Laboratory data

composition	standard entropy (measured) [J/(mol K)]
CsNO3 (298 K)	155
Al(OH)3 (gibbsite, 298 K)	68.5
Mg(OH)2 (P-3m1, brucite, 298 K)	63.2
PbSe (cubic, 298 K)	102.5